Band gap
- Li3CuO3: 0.88 eV
- CuNb3O8: 1.3 eV